Laboratory data

[experimental] U3O7 (β, tetragonal, 298 K): standard entropy = 60 cal/(mol K)
[experimental] Al2O3 (corundum, 298 K): standard entropy = 12 cal/(mol K)